By experiment, one obtains for Ti (α, mean from 20 °C, 293 to 473 K) a linear thermal expansion coefficient of 9.4 10⁻⁶/K.

By experiment, one obtains for Ir (98 K) a linear thermal expansion coefficient of 4.43 10⁻⁶/K.

By experiment, one obtains for CaCO3 (calcite, along c, 298 K) a linear thermal expansion coefficient of 23.58 10⁻⁶/K.

Measurements on ZnO (P63mc, wurtzite, along c) yield a linear thermal expansion coefficient of 3 10⁻⁶/K.

By experiment, one obtains for Mo0.817W0.183 (provisional values, well-annealed alloy, 1200 K) a linear thermal expansion coefficient of 6.2 10⁻⁶/K.

Measurements on Tm (hcp, 293 K) yield a linear thermal expansion coefficient of 13 10⁻⁶/K.

Measurements on GaN (P63mc, wurtzite, in the basal plane, 300 K) yield a linear thermal expansion coefficient of 3.43 10⁻⁶/K.

Measurements on Bi (along c, 293 to 513 K) yield a linear thermal expansion coefficient of 16.2 10⁻⁶/K.

Measurements on Al2O3 (ruby, Cr-doped (ruby), in the basal plane) yield a linear thermal expansion coefficient of 4.78 10⁻⁶/K.

By experiment, one obtains for CaMgSi2O6 (diopside, along b, 297 to 1273 K) a linear thermal expansion coefficient of 20.5 10⁻⁶/K.

Measurements on Mg (P63/mmc, hcp, 293 to 473 K) yield a linear thermal expansion coefficient of 27 10⁻⁶/K.

By experiment, one obtains for Cu (300 K) a linear thermal expansion coefficient of 16.12 10⁻⁶/K.